Measured properties

[measured] Dy (α', elastic, 0 K): Debye temperature = 183 K
[measured] Sn (from elastic constants, elastic): Debye temperature = 202 K
[measured] Mg2SiO4 (Pnma, forsterite, low-temperature limit, calorimetric): Debye temperature = 768 K
[measured] Rb: Debye temperature = 56.15 K